compound	unit cell (measured)
Cu12Sb4S13 (tetrahedrite)	a = 10.33 Å